Reported measurements

| composition | bond length [Å], measured |
|---|---|
| Cd3(PO4)2 (β', grand mean over phosphate tetrahedra, for P-O) | 1.54 |
| KBe2(BO3)F2 (C2, for B-O) | 1.35 |
| KNiF3 (for Ni-F) | 2 |
| U2AlCu3 (P63/mmc, MgZn2 type, for U-Al) | 2.932 |
| P (black phosphorus, orthorhombic, for P-P) | 2.224 |
| K0.88Mg2.56Si4O10F2 (1M mica, mean of inner K-O bonds, for K-O) | 3.079 |
| Al (for Al-Al) | 2.856 |
| RuO2 (P42/mnm, rutile, metal-metal distance along octahedral chain, for Ru-Ru) | 3.107 |
| Cr2GeC (P63/mmc, H-phase, for Cr-Cr) | 2.69 |
| K2Pt(CN)4Br0.3(H2O)3 (Pt-Pt stacking distance along chain, for Pt-Pt) | 2.88 |
| BePo (F-43m, sphalerite (B3), for Be-Po) | 2.528 |
| NH4CuCl3 (P21/c, shortest of several Cu-Cl distances, for Cu-Cl) | 2.25 |
| Au (fcc, for Au-Au, 298 K) | 2.9 |
| H2O (ice, approximate, hydrogen-bonded neighbours, for O-O) | 2.8 |
| K4Mo2Cl8(H2O)2 (for Mo-Mo) | 2.14 |
| LiBr (solid compared with melt, probably near melting point, for Li-Br) | 2.85 |
| Mg3Al2Si3O12 (Ia-3d, pyrope garnet, shorter of two distances, 8-fold site, for Mg-O) | 2.197 |
| As2O3 (Fd-3m, arsenolite, for As-O) | 1.787 |
| MoB (I41/amd, low-temperature MoB type (tI16), for Mo-Mo) | 2.86 |
| FePb4Sb6S14 (jamesonite, shortest bond, second Sb site, for Sb-S) | 2.43 |
| Ce(IO3)4H2O (I2 site, two bonds of this length, for I-O) | 1.82 |
| ReCl4 (for Re-Re) | 2.73 |
| MgSO4(H2O)4 (mean of six in MeO6 octahedron, for Mg-O) | 2.077 |
| Mg(HSeO4)2 (mean, O is hydrogen-bond acceptor, for Se-O) | 1.62 |
| NaAlSi3O8 (high-albite, mean over 8 oxygen neighbours, for Na-O, 298 K) | 2.74 |
| Rb2Pd(CN)4(H2O)1 (C2-N2, uncorrected for thermal motion, for C-N) | 1.093 |
| CuSO4(H2O)3 (mean of six in MeO6 octahedron, for Cu-O) | 2.115 |
| Th2(NO3)6(OH)2(H2O)8 (to O(1) of one bidentate nitrate, for Th-O) | 2.6 |
| Zn2SiO4 (willemite, mean over the four bonds of site Zn1, for Zn-O) | 1.958 |
| Pt(NH3)4PtCl4 (Magnus green salt, for Pt-Pt) | 3.25 |
| CePd3S4 (Pm-3n, powder, NaPt3O4 type, for Pd-S) | 2.3734 |
| Ce(IO3)4 (P42/n, tetragonal, shorter of two sets, for Ce-O) | 2.31 |